Laboratory data

[lab-measured] Ge (for P): activation energy of diffusion = 240.7 kJ/mol
[lab-measured] Cu (for Pt, 1023 to 1348 K): activation energy of diffusion = 233.2 kJ/mol
[lab-measured] Ti (low-energy term of two listed, for Cr, 1223 to 1873 K): activation energy of diffusion = 147 kJ/mol
[lab-measured] Nb0.35U0.65 (polycrystal, for U, 1323 to 1493 K): activation energy of diffusion = 222.7 kJ/mol
[lab-measured] Fe0.2Ni0.8 (polycrystal, for Ni, 1286 to 1508 K): activation energy of diffusion = 286.4 kJ/mol
[lab-measured] Fe (γ, for C): activation energy of diffusion = 157 kJ/mol
[lab-measured] La (Im-3m, γ (bcc, A2), for La, 1151 to 1183 K): activation energy of diffusion = 125.2 kJ/mol
[lab-measured] Al0.481Li0.519 (polycrystal, for Li, 300 to 368 K): activation energy of diffusion = 9.2 kJ/mol
[lab-measured] ThO2 (for O, 1473 to 1919 K): activation energy of diffusion = 208.8 kJ/mol
[lab-measured] Pd (for Pd): activation energy of diffusion = 274 kJ/mol
[lab-measured] CoO (nominally dry, for O): activation energy of diffusion = 397 kJ/mol
[lab-measured] Fe (Im-3m, bcc, paramagnetic state, for W): activation energy of diffusion = 287 kJ/mol
[lab-measured] ZrO2 (for O): activation energy of diffusion = 234.46 kJ/mol
[lab-measured] Ti0.821Mn0.179 (for Ti): activation energy of diffusion = 176.3 kJ/mol
[lab-measured] Al (for Li, 803 to 923 K): activation energy of diffusion = 126 kJ/mol
[lab-measured] Co (chemical diffusion, 4-8 at% Ti, for Ti, 1173 to 1413 K): activation energy of diffusion = 280.5 kJ/mol
[lab-measured] InP (for In, 1120 to 1270 K): activation energy of diffusion = 373 kJ/mol
[lab-measured] ThO2 (urania doped, up to 90% dense, reactor irradiated, for I, 1173 to 1373 K): activation energy of diffusion = 288 kJ/mol
[lab-measured] Cr0.236Ni0.764 (polycrystal, for Cr, 1286 to 1536 K): activation energy of diffusion = 297.8 kJ/mol
[lab-measured] Nb5Ge3 (polycrystal, interdiffusion, for Ge, 1243 to 1723 K): activation energy of diffusion = 238 kJ/mol
[lab-measured] Al2O3 (α, Ti-doped, approximate value, for O): activation energy of diffusion = 630 kJ/mol
[lab-measured] U (γ, for H, 1073 to 1243 K): activation energy of diffusion = 47.73 kJ/mol
[lab-measured] KBr (dilute limit, for Tl, 623 to 783 K): activation energy of diffusion = 194 kJ/mol
[lab-measured] UO2 (polycrystal, for O, 1053 to 1523 K): activation energy of diffusion = 247.9 kJ/mol
[lab-measured] Fe (α, bcc, for Fe): activation energy of diffusion = 240 kJ/mol
[lab-measured] La0.75Ca0.25CrO3 (polycrystal, perovskite, Sr-Ca interdiffusion, bulk, in air, for Sr, 1173 to 1673 K): activation energy of diffusion = 318 kJ/mol
[lab-measured] TiO2 (for O): activation energy of diffusion = 251 kJ/mol
[lab-measured] Zr (α, high-temperature branch, solid solution, for O, 923 to 1773 K): activation energy of diffusion = 229 kJ/mol
[lab-measured] W (for C, 1773 to 2073 K): activation energy of diffusion = 158.3 kJ/mol
[lab-measured] MgO (for O, 1533 to 1723 K): activation energy of diffusion = 427.1 kJ/mol
[lab-measured] Fe0.6668Ti0.3332 (polycrystal, for Fe, 1123 to 1373 K): activation energy of diffusion = 314 kJ/mol
[lab-measured] Mo (for Ti, 1373 to 1673 K): activation energy of diffusion = 205.2 kJ/mol